Reported measurements

## VC
Lab-measured results
Young's modulus: 350 GPa

## Pd (film, evaporated film)
Lab-measured results
Young's modulus: 112 GPa

## Zn (along c)
Lab-measured results
Young's modulus: 35 GPa

## C (amorphous, film, diamond-like carbon, sputtered at room temperature, 200 W, on Al)
Lab-measured results
Young's modulus: 70 GPa

## Fe3O4 (magnetite, average value, 298 K)
Lab-measured results
Young's modulus: 230 GPa

## CeIrIn5 (tetragonal, derived from measured stiffnesses, along c, 295 K)
Lab-measured results
Young's modulus: 109 GPa

## MgO (298 K)
Lab-measured results
Young's modulus: 272 GPa

## AlN (ceramic)
Lab-measured results
Young's modulus: 321 GPa

## TiC (293 K)
Lab-measured results
Young's modulus: 451 GPa

## Sb
Lab-measured results
Young's modulus: 77 GPa

## C (amorphous, film, diamondlike carbon)
Lab-measured results
Young's modulus: 400 GPa

## TiB2 (ceramic, commercial tile, manufacturer's static value)
Lab-measured results
Young's modulus: 570 GPa